{"formula": "Ba6Ce2Au4Si42 (Pm-3n, type-I clathrate, onset of spontaneous magnetisation at 20 G)", "source": "lab-measured", "Curie temperature [K]": 6.5}